Measured properties

[measured] BPO4 (at 589 nm, quartz type, along c): refractive index = 1.647
[measured] ZnSe (at 548 nm, cubic -43m): refractive index = 2.66
[measured] KH2PO4 (at 2000 nm, absolute index, along c, 298 K): refractive index = 1.4503
[measured] MnSn(OH)6 (at 589 nm, wickmanite): refractive index = 1.705